Laboratory data

- Ti0.615V0.385 (β (bcc)): elastic constant C44 (measured) 40.95 GPa